Reported measurements

[experimental] BeF2 (at 589 nm, coesite type): refractive index = 1.3
[experimental] KNbO3 (at 3000 nm, orthorhombic, middle principal value, 295 K): refractive index = 2.1